formula	Debye temperature (experimental) [K]
TlBr (cubic)	116
Fe (fitted where Cv is about half the Dulong-Petit value, calorimetric)	420
Zn62Mg30Y8 (icosahedral quasicrystal (Bergman-type), calorimetric)	319
KCl (from heat capacity at T via T^3 law, calorimetric, 8 K)	222
Fe (calorimetric)	355
Ge (from specific heat near T = half the Debye temperature, calorimetric)	370
PbF2	219
Th (resistivity)	144
NaF (Fm-3m, NaCl structure, from elastic constants, zero pressure, elastic)	474.5
Ce (fit at T near theta/2, calorimetric)	110
Cu (Debye fit to heat capacity data, calorimetric)	315
RbBr (Fm-3m, rock salt, elastic)	128.5